According to lab measurements, PdS2 (PdS2 type, elongated pyrites variant, within S2 group, for S-S) has a bond length of 2.1 Å.
According to lab measurements, Na (P63/mmc, α, hcp (A3), for Na-Na, 5 K) has a bond length of 3.8 Å.